Experimental results

Q: What unit cell has been measured for CaNpF6 (LaF3 type)?
A: a = 6.918 Å, c = 7.1 Å.

Task: give the experimental result for CaFCl (P4/nmm, PbFCl type).
Answer: unit cell c = 6.84 Å

Q: What unit cell has been measured for Fe3GeTe2 (hexagonal)?
A: a = 4.03 Å, c = 16.343 Å.

Task: give the experimental result for Bi2MoO6 (γ, koechlinite).
Answer: unit cell b = 16.16 Å

Q: What unit cell has been measured for CeRh2Sn4?
A: a = 18.591 Å, b = 4.494 Å, c = 7.252 Å.

Task: give the experimental result for Pb182Ag45Cu20As117S390 (lengenbachite, full coincidence unit cell).
Answer: unit cell b = 11.68 Å, c = 70.16 Å

Q: What unit cell has been measured for MgLiN (C1 type)?
A: a = 4.97 Å.

Q: What unit cell has been measured for LaB6 (Pm-3m, cubic D2_1)?
A: a = 4.153 Å.

Task: give the experimental result for SrFe2As1.3P0.7 (I4/mmm, ThCr2Si2 type).
Answer: unit cell a = 3.9 Å, c = 12.1 Å

Q: What unit cell has been measured for CuSbS2 (chalcostibite, Pnam setting)?
A: a = 6.008 Å, b = 14.456 Å, c = 3.784 Å.

Q: What unit cell has been measured for P4N4F8 (monoclinic)?
A: a = 7.4 Å, b = 13.83 Å, c = 5.16 Å.

Task: give the experimental result for Na3Sc(Si2O7) (type B).
Answer: unit cell a = 5.354 Å, b = 9.347 Å, c = 13.089 Å

Task: give the experimental result for K2CsSb (Fm-3m, DO3 type, cubic).
Answer: unit cell a = 8.61 Å

Task: give the experimental result for BaCl2 (orthorhombic).
Answer: unit cell a = 9.352 Å, b = 7.839 Å, c = 4.715 Å

Q: What unit cell has been measured for Ge (298 K)?
A: a = 5.66 Å.

Task: give the experimental result for Fe3NiAl10 (P63/mmc, Al5Co2 type).
Answer: unit cell a = 7.65 Å, c = 7.61 Å